Reported measurements

Measurements on BiCrO3 (C2/c, monoclinic C2/c) yield a Néel temperature of 111 K.